Laboratory data

- Na0.91Bi0.09Nb0.91Zn0.045Ti0.045O3 (ceramic): static permittivity (lab-measured) 1800
- Nd2BaZn0.85Cu0.15O5 (ceramic, at 2 GHz): static permittivity (lab-measured) 22.1
- SiC (hexagonal polytype, listed as wurtzite): static permittivity (lab-measured) 9.66
- Ba2Sr3Ta4O15 (ceramic, microwave frequency): static permittivity (lab-measured) 35.2
- FeCO3 (siderite, at about 100 MHz, along c): static permittivity (lab-measured) 6.9
- Ba3Nd3Ti5Ta5O30 (ceramic, tungsten bronze, at 1 MHz, 298 K): static permittivity (lab-measured) 110
- RbI (Fm-3m, NaCl type): static permittivity (lab-measured) 4.81
- S (mean value, 293 K): static permittivity (lab-measured) 4
- Ca5Nb2Ti0.2Zr0.8O12 (ceramic, at microwave frequency (about 4 GHz)): static permittivity (lab-measured) 34
- Ca0.7La0.15Nd0.15Ti0.7Ga0.15Al0.15O3 (ceramic, microwave frequency): static permittivity (lab-measured) 45
- In0.53Ga0.47As: static permittivity (lab-measured) 14
- CdS (6mm, constant stress, in the basal plane, 298 K): static permittivity (lab-measured) 9.35
- Yb2BaZnO5 (ceramic, microwave frequency): static permittivity (lab-measured) 12.3
- Al2O3 (ceramic, 99.5% purity, at 10 MHz, 573 K): static permittivity (lab-measured) 9.92
- Mg2SiO4 (forsterite, 298 K): static permittivity (lab-measured) 7.26
- ZnSe (low frequency, cubic): static permittivity (lab-measured) 9.1